Measured properties

Ag1.98Pb1.24Mn0.84Sb6.04S12 (uchucchacuaite, orthorhombic) | experimental | unit cell a = 12.96 Å, b = 19.32 Å, c = 4.13 Å
La0.7Nd0.3Fe10.7Co0.8Si1.5 (Fm-3c, NaZn13 type) | experimental | unit cell a = 11.453 Å